Values from experiment

[lab-measured] Fe (bcc, 99.998% pure, annealed, 300 K): thermal conductivity = 0.803 W/(cm K)
[lab-measured] GaN (film, epitaxial layer on foreign substrate): thermal conductivity = 1.3 W/(cm K)
[lab-measured] Si (pure): thermal conductivity = 1.457 W/(cm K)
[lab-measured] GaN (film, epitaxial layer with high dislocation density): thermal conductivity = 1.3 W/(cm K)
[lab-measured] Si (film, polycrystalline, p+ doped, resistivity 16.2 mohm cm, 300 K): thermal conductivity = 0.2 W/(cm K)
[lab-measured] CsBr (295 K): thermal conductivity = 0.00878 W/(cm K)
[lab-measured] SiO2 (amorphous, film, thermally grown on Si): thermal conductivity = 0.014 W/(cm K)
[lab-measured] Al (300 K): thermal conductivity = 2.36 W/(cm K)
[lab-measured] AlN (polycrystal, 298 K): thermal conductivity = 3 W/(cm K)
[lab-measured] Si (cubic): thermal conductivity = 1.5 W/(cm K)
[lab-measured] InP (polycrystal, n-type, n = 2e16 cm-3 at 77 K, 298 K): thermal conductivity = 0.7 W/(cm K)
[lab-measured] Al (700 K): thermal conductivity = 2.26 W/(cm K)
[lab-measured] Al2O3 (α, averaged over crystal directions, 390 K): thermal conductivity = 0.24 W/(cm K)
[lab-measured] Zn: thermal conductivity = 1.12 W/(cm K)
[lab-measured] BaTiO3 (tetragonal, along [100], 300 K): thermal conductivity = 0.062 W/(cm K)
[lab-measured] CaF2 (lattice part, 77 K): thermal conductivity = 0.39 W/(cm K)